As measured, InP (under 27.5 bar group V vapour pressure) is found to have a melting point of 1062 °C.
PF3 was studied experimentally, and its melting point equals -151 °C.